Measured properties

compound & method & density [g/cm³] \\
\hline
Ga2O3 (β) & experiment & 5.9 \\
NaCa2Al5Si13O36(H2O)14 (stilbite) & experiment & 2.15 \\
PtS (298 K) & experiment & 10.04 \\
Pt0.892Rh0.108 (Pt-6 wt% Rh alloy) & experiment & 20.55 \\
S (rhombic) & experiment & 2.1 \\
KCu4S3 (P4/mmm, tetragonal) & experiment & 4.565 \\
W0.95Re0.05 (296 K) & experiment & 19.57 \\
CuNdPbS3 (orthorhombic, calculated from lattice parameters) & experiment & 5.96 \\